Values from experiment

Experiments find that Cu5.724Pd73.776Si20.5 (amorphous) has a density of 10.19 g/cm³. Experiment gives K2SO4 (arcanite) a density of 2.662 g/cm³. Experiment gives NH4Fe(SO4)2(H2O)12 (alum) a density of 1.713 g/cm³. Experiments find that Ca18Mg2H2(PO4)14 (whitlockite, synthetic, unclear whether X-ray or directly measured) has a density of 3.033 g/cm³. Experiment gives H2O (ice XVII, emptied hydrogen hydrate) a density of 0.85 g/cm³. Experiment gives TbAl2 a density of 5.807 g/cm³. Experiments find that ZnO (tetrapod whiskers) has a density of 5.75 g/cm³. Experiment gives CaWO4 (I41/a, scheelite, 298 K) a density of 6.12 g/cm³. Experiments find that Na3AlF6 (cryolite, given as specific gravity) has a density of 2.95 g/cm³. Experiments find that Se (α-monoclinic (red)) has a density of 4.46 g/cm³. Experiments find that MgSO4(H2O)7 (P212121, epsomite) has a density of 1.678 g/cm³. Experiments find that Ca2Mg5Si8O22(OH)2 (C2/m, tremolite) has a density of 2.98 g/cm³. Experiment gives LaSF (P4/nmm, tetragonal PbFCl type) a density of 5.581 g/cm³. Experiment gives B (fibre) a density of 2.36 g/cm³. Experiments find that Na2HPO4(H2O)12 (monoclinic) has a density of 1.52 g/cm³. Experiment gives AgTe (empressite, 298 K) a density of 7.51 g/cm³. Experiment gives Cu2CdSiS4 (orthorhombic, low-temperature modification) a density of 4.27 g/cm³. Experiment gives Na0.47Ca0.53Al1.53Si2.47O8 (plagioclase, twinned natural crystal, treated as monoclinic) a density of 2.68 g/cm³. Experiments find that K2PdCl4 (298 K) has a density of 2.67 g/cm³. Experiments find that Al7C3N3 (P63mc, X-ray density) has a density of 3.102 g/cm³. Experiments find that Mn2SiS4 (orthorhombic) has a density of 3.11 g/cm³. Experiment gives Sn (grey, 293 K) a density of 5.75 g/cm³. Experiment gives UO2Cl2 a density of 5.4 g/cm³. Experiments find that Sn (white, tetragonal, 298 K) has a density of 7.265 g/cm³. Experiments find that La (given as specific gravity, 293 K) has a density of 6.146 g/cm³. Experiment gives Na56(AlO2)56(SiO2)136(H2O)250 (zeolite Y, hydrated zeolite) a density of 1.92 g/cm³. Experiments find that Ti3SiC2 (hexagonal MAX phase, theoretical density) has a density of 4.48 g/cm³. Experiments find that Mg0.86Fe0.14SiO3 (enstatite (orthopyroxene), natural crystal) has a density of 3.29 g/cm³. Experiments find that Ba6(ClO2)2(NO3)10(H2O)12 (F-43c, cubic, 293 K) has a density of 2.65 g/cm³. Experiment gives Nd (Im-3m, β, bcc, high-temperature phase, actual measurement temperature unclear) a density of 6.803 g/cm³. Experiments find that K2Ca(SO4)2(H2O) (P21/m, syngenite, natural mineral, Kalusz) has a density of 2.603 g/cm³. Experiment gives KHg(CN)2Cl(H2O) (Pnma) a density of 3.15 g/cm³.